composition, source, zone-centre TO phonon [cm⁻¹]
AlAs, experimental, 361
"C (Fd-3m, diamond)", experimental, 1333
"ThO2 (Fm-3m, fluorite, IR-active T1u mode)", experimental, 279
"InP (F-43m, zincblende, InP layers of InAs/InP quantum wire sample, 298 K)", experimental, 303
"NH4Cl (Pm-3m, CsCl type (phase II), approximate; disordered NH4 orientations)", experimental, 173
"BN (F-43m, zincblende, 298 K)", experimental, 1065
"InP (F-43m, zincblende, 300 K)", experimental, 303.3
"CdF2 (Fm-3m, fluorite)", experimental, 204
CdTe (cubic), experimental, 140
"GaAs (F-43m, zincblende, undoped, high-resistivity, 298 K)", experimental, 269.2
"ZnTe (F-43m, polycrystal, zincblende)", experimental, 174
"Ge (Fd-3m, diamond, zone-centre optical mode, TO and LO degenerate)", experimental, 303
"SiC (F-43m, film, 3C, approximate, film on Si(100), 298 K)", experimental, 795
"KBr (Fm-3m, film, NaCl structure, 298 K)", experimental, 114
"Sn (Fd-3m, α (diamond structure), degenerate with LO, 298 K)", experimental, 196
"CdS0.27Se0.73 (E1, upper of two modes, in the basal plane)", experimental, 269.5
CsCl (298 K), experimental, 101
AgCl (table mostly at 300 K), experimental, 101
"ThO2 (Fm-3m, fluorite)", experimental, 281
RbI, experimental, 75
"InSb (approximate, fundamental lattice resonance, 298 K)", experimental, 180
RbI (experimental input to 80 K lattice-dynamics calculation), experimental, 80.2
"AlN (hexagonal, A1)", experimental, 611
"Ge (diamond, k = 0)", experimental, 300